Values from experiment

- Li2CeP2 (hexagonal, shortest, for Li-P): bond length (experimental) 2.44 Å
- ZrF3 (ReO3 type, for Zr-F): bond length (experimental) 1.98 Å